Experimental results

Measurements on Mg2SiO4 (forsterite, 298 K) yield an elastic constant C12 of 64 GPa.
By experiment, one obtains for Na (78 K) an elastic constant C12 of 6.8 GPa.
Measurements on ZnS (hexagonal) yield an elastic constant C12 of 60 GPa.
By experiment, one obtains for KBr (adiabatic) an elastic constant C12 of 5.8 GPa.